Experimental results

formula, source, band gap [eV]
CdTe (300 K), lab-measured, 1.5
"InSb (direct, extrapolated to zero field, oscillatory magneto-absorption, 298 K)", lab-measured, 0.18
"ZnSnAs2 (F-43m, sphalerite, high-temperature form, approximate, 298 K)", lab-measured, 0.7
YVO4 (I41/amd), lab-measured, 3.8
"Bi2Te3 (R-3m, trigonal)", lab-measured, 0.16
"SiC (P63mc, 4H, indirect, excitonic gap (exciton binding energy not added), optical absorption, 4.2 K)", lab-measured, 3.27
"ZnRh2O4 (Fd-3m, normal spinel, approximate; ligand-field gap)", lab-measured, 2.1
"NaI (film, absorption shoulder assigned to onset of band-to-band transitions, optical absorption)", lab-measured, 5.8
Tl4GeSe4 (monoclinic), lab-measured, 1.6
"InSb (film, extrapolated to 0 K, thermal gap, epilayer on GaAs, intrinsic carrier density fit, 0 K)", lab-measured, 0.23
K3Ta3B2O12 (tungsten bronze), lab-measured, 4.0
"SnO2 (film, anodic passive film on the metal)", lab-measured, 3.5
In2O3 (indirect), lab-measured, 2.61
SiC (β), lab-measured, 2.39
Bi2O3 (n-type), lab-measured, 2.8
CdS, lab-measured, 2.51
Cu2S, lab-measured, 1.21
"PbS (direct, from K^2 against photon energy, optical absorption)", lab-measured, 0.41
GaP (0 K), lab-measured, 2.34
"P (Cmce, black, thermal gap, 298 K)", lab-measured, 0.34
"PbS (Fm-3m, rocksalt, direct, 373 K)", lab-measured, 0.44
"SnO2 (bulk, approximate)", lab-measured, 3.6
"SrSi2 (P4332, SrSi2 type, thermal gap from carrier density at 180-300 K, Hall carrier density)", lab-measured, 0.04
"H0.4Mn0.2Sn2.8S6 (hexagonal, approximate value)", lab-measured, 1.0
"Pb0.9965Eu0.0035Se (interband magneto-optics, 1.7 K)", lab-measured, 0.18
"CdSe (α, 298 K)", lab-measured, 1.74
"WS2 (indirect, bulk)", lab-measured, 1.2
"KBr (film, absorption shoulder assigned to onset of band-to-band transitions, optical absorption)", lab-measured, 7.8
"CuInSe2 (film, direct, polycrystalline film, 100 K)", lab-measured, 1.04
"SiC (F-43m, 3C, indirect, approximate, 300 K)", lab-measured, 2.3
"GaP (F-43m, zincblende, 0 K)", lab-measured, 2.34
SrY2S4 (orthorhombic), lab-measured, 3.1